Task: give the experimental result for InP (cubic, 298 K).
Answer: band gap 1.35 eV

Q: What band gap has been measured for CuInSe2 (direct)?
A: 0.95 eV.